- Cl2 (solid, calorimetric, 0 to 15 K): Debye temperature (experimental) 115 K
- SnO2 (P42/mnm): Debye temperature (experimental) 570 K
- Nb0.21Re0.16Zr0.2Hf0.23Ti0.2 (calorimetric): Debye temperature (experimental) 254.6 K
- V (calorimetric): Debye temperature (experimental) 360 K
- C36K (from low-temperature T^3 term, calorimetric): Debye temperature (experimental) 385.2 K
- Cr (resistivity): Debye temperature (experimental) 495 K
- W (Debye curve fitted where Cm = half of 3R, calorimetric): Debye temperature (experimental) 310 K
- Zr: Debye temperature (experimental) 291 K
- KCl (calculated from sound speed, elastic): Debye temperature (experimental) 246 K
- Mg (low-temperature limit, calorimetric): Debye temperature (experimental) 400 K
- Sn (Bloch-Gruneisen resistive temperature, room-temperature value, resistivity, 293 K): Debye temperature (experimental) 187 K
- Al (from low-temperature T^3 heat capacity, calorimetric): Debye temperature (experimental) 428 K
- LiCl (Fm-3m, rock salt, elastic): Debye temperature (experimental) 390.5 K
- Pu (monoclinic): Debye temperature (experimental) 171 K
- Ge (Debye fit to heat capacity where Cv is about half the Dulong-Petit value, calorimetric): Debye temperature (experimental) 360 K
- Ge (Fd-3m, diamond, 300 K): Debye temperature (experimental) 374 K
- MgO (from heat capacity near T = half theta, calorimetric): Debye temperature (experimental) 800 K
- La2C3 (I-43d, Pu2C3 type): Debye temperature (experimental) 350 K
- PdH: Debye temperature (experimental) 220 K
- RbIn(SO4)2(H2O)12 (counted per ion, not per atom, elastic): Debye temperature (experimental) 129 K
- AgBr: Debye temperature (experimental) 150 K
- Fe (α, calorimetric, 0 to 4.5 K): Debye temperature (experimental) 465 K
- Ba24Ge100 (type-IX clathrate, calorimetric): Debye temperature (experimental) 310 K
- Ag (from sound speed and density at standard temperature and pressure, elastic): Debye temperature (experimental) 215 K
- Tl (from about half the Debye temperature up to it, calorimetric): Debye temperature (experimental) 100 K
- Ba8Ni3Si43 (Pm-3n, clathrate type-I, calorimetric): Debye temperature (experimental) 415 K
- Ba8Ni3.8Si42.2 (type-I clathrate, resistivity): Debye temperature (experimental) 450 K
- Pr (α, at 0 K, elastic): Debye temperature (experimental) 153 K
- V (fitted where Cv is about half the Dulong-Petit value, calorimetric): Debye temperature (experimental) 390 K
- Os (low-temperature limit, calorimetric): Debye temperature (experimental) 467 K
- Ti3GeC2 (312 MAX phase, calorimetric): Debye temperature (experimental) 670 K
- KCl (from high-temperature sound velocities, elastic, 500 K): Debye temperature (experimental) 218 K